Reported measurements

In the laboratory, Y2O3 shows a thermal conductivity of 14 W/(m K).

According to lab measurements, SiC (6H, semi-insulating, in the basal plane, 300 K) has a thermal conductivity of 393 W/(m K).

In the laboratory, BN (h-BN, 7 nm thick, cross-plane, along c, 298 K) shows a thermal conductivity of 0.2 W/(m K).

According to lab measurements, ZrB2 (ceramic, hot pressed, 0.2 wt% C sintering aid, grain size 25 um, corrected to full density, 2373 K) has a thermal conductivity of 75 W/(m K).

In the laboratory, W (bcc, 2273 K) shows a thermal conductivity of 96 W/(m K).

According to lab measurements, Al2O3 (ceramic, 99.5% alumina, 3.89 g/cm3, 1073 K) has a thermal conductivity of 6.3 W/(m K).

According to lab measurements, Fe (bcc, 293 K) has a thermal conductivity of 75 W/(m K).

According to lab measurements, Cu (100 K) has a thermal conductivity of 500 W/(m K).

According to lab measurements, Ni (1600 K) has a thermal conductivity of 73 W/(m K).

In the laboratory, Cd (along c, 400 K) shows a thermal conductivity of 81 W/(m K).

In the laboratory, KGd(WO4)2 (along [001]) shows a thermal conductivity of 3 W/(m K).

According to lab measurements, As (hexagonal, 300 K) has a thermal conductivity of 50 W/(m K).

In the laboratory, YB6 (cubic) shows a thermal conductivity of 29 W/(m K).

In the laboratory, BeO (corrected to zero porosity, 373 K) shows a thermal conductivity of 220 W/(m K).

According to lab measurements, Na2SO4(H2O)10 has a thermal conductivity of 0.5 W/(m K).

According to lab measurements, Ti (commercial purity, about 99.5% Ti) has a thermal conductivity of 15 W/(m K).